Measured properties

| formula | density [g/cm³], experimental |
|---|---|
| Si3N4 (ceramic) | 3.26 |
| HgS (vermilion, artificial pigment) | 8.09 |
| FeCr2O4 (chromite) | 5.09 |
| NaCl (halite, approximate, 298 K) | 2.16 |
| Tb (P63/mmc, hcp) | 8.27 |
| Zn (initial density of shock samples) | 7.14 |
| NaCl (Fm-3m, halite, from specific gravity) | 2.16 |
| ZrSiO4 (I41/a, reidite, scheelite type) | 5.16 |
| CdIn2S4 (F-43m, spinel) | 5 |
| La(NO3)3(H2O)6 (P-1, triclinic) | 2.358 |
| ZnSe (F-43m, zincblende) | 5.261 |
| BaSi2O5 | 3.73 |
| CaTiO3 (Pnma, perovskite, natural crystal, Ce-bearing with some Nb) | 4.03 |
| ZnSnAs2 (F-43m, sphalerite, high-temperature) | 5.53 |
| Sb (metallic) | 6.69 |
| Sm4Si3O12 | 5.76 |
| AgSbSe2 | 6.69 |
| Sn (tetragonal (white tin)) | 7.3 |
| Mg2B2O5 (P21/c, suanite, measured specific gravity) | 2.91 |
| Ca4B10O19(H2O)7 (priceite, natural mineral, specific gravity) | 2.42 |
| ZnSe (cubic, 300 K) | 5.266 |
| Pm (P63/mmc, dhcp) | 7.22 |
| Er (hexagonal, 298 K) | 9.045 |
| HgO (montroydite) | 11.14 |
| Ba2Na(NbO3)5 | 5.4 |
| Ir (specific gravity relative to water) | 22.41 |
| Al (printed as specific gravity, 293 K) | 2.7 |
| BaCO3 (Pnma, witherite, X-ray density from cell) | 4.29 |
| CaAl4O7 (α, monoclinic) | 2.9 |
| Al2PO4(OH)3 (298 K) | 2.696 |
| UGeSe (tetragonal, calculated from lattice parameters) | 9.86 |
| AlN (ceramic, near-full-density sintered or hot-pressed) | 3.25 |